SiO2 (α-quartz, just below alpha-beta transition, 843 K) | measured | elastic constant C44 41.3 GPa
NaCl (halite, 300 K) | measured | elastic constant C44 12.81 GPa
Nb0.755Sn0.245 (300 K) | measured | elastic constant C44 39.6 GPa
Cu (Fm-3m, fcc, adiabatic, 298 K) | measured | elastic constant C44 75.5 GPa
Sn (tetragonal, 298 K) | measured | elastic constant C44 21.9 GPa
BeO (P63mc, bromellite) | measured | elastic constant C44 153 GPa
AlN (film, epitaxial film on sapphire) | measured | elastic constant C44 118 GPa
Th (adiabatic, 298 K) | measured | elastic constant C44 47.8 GPa